{"formula": "Cu0.9891Zn0.0109 (polycrystal, for Cu, 1220 K)", "source": "experimental", "diffusion coefficient [cm²/s]": 7.42e-10}
{"formula": "Si (total Fe, depth profile, for Fe, 703 K)", "source": "experimental", "diffusion coefficient [cm²/s]": 8e-09}
{"formula": "Ni (solute supplied as H2, for H, 438 K)", "source": "experimental", "diffusion coefficient [cm²/s]": 1.05e-07}
{"formula": "PbSe (film, epitaxial film, atomic hydrogen, for H, 319 K)", "source": "experimental", "diffusion coefficient [cm²/s]": 4.8e-14}
{"formula": "Ti0.8689Mo0.1311 (bcc, impurity diffusion, for Zr, 1473 K)", "source": "experimental", "diffusion coefficient [cm²/s]": 3.04e-09}
{"formula": "Fe (α, dilute solid solution, for Mo, 1073 K)", "source": "experimental", "diffusion coefficient [cm²/s]": 7e-12}
{"formula": "K2SrCl4 (tracer, pressed tablets, error 50%, for K, 758 K)", "source": "experimental", "diffusion coefficient [cm²/s]": 4e-10}
{"formula": "Co0.117Fe0.883 (polycrystal, for Ni, 1409 K)", "source": "experimental", "diffusion coefficient [cm²/s]": 5e-12}
{"formula": "FeS (self-diffusion, Fe-deficient, S2 pressure 0.659 hPa, for Fe, 1073 K)", "source": "experimental", "diffusion coefficient [cm²/s]": 1.5e-07}
{"formula": "Co1.21Fe1.79O4 (spinel, self-diffusion, for Co, 1353 K)", "source": "experimental", "diffusion coefficient [cm²/s]": 4e-11}
{"formula": "(Ca0.9Sr0.1)3Co4O9 (ceramic, tracer D*, oxygen nonstoichiometric (O9+delta), for O, 1014 K)", "source": "experimental", "diffusion coefficient [cm²/s]": 1e-09}
{"formula": "Li0.17V6O13 (perpendicular to (001) face, for Li, along perpendicular to (001), 393 K)", "source": "experimental", "diffusion coefficient [cm²/s]": 4.9e-09}
{"formula": "Ag (self-diffusion, 110Ag tracer, unstrained, zero applied pressure, for Ag, 1173 K)", "source": "experimental", "diffusion coefficient [cm²/s]": 2.5e-09}
{"formula": "Cu0.806Sb0.194 (polycrystal, δ, for Sb, 663 K)", "source": "experimental", "diffusion coefficient [cm²/s]": 3e-11}
{"formula": "Li0.260WO3 (amorphous, film, chemical diffusion coefficient, evaporated film, for Li)", "source": "experimental", "diffusion coefficient [cm²/s]": 2.8e-11}
{"formula": "Ti (P63/mmc, α, iodide Ti, for H, 950 K)", "source": "experimental", "diffusion coefficient [cm²/s]": 2.6e-05}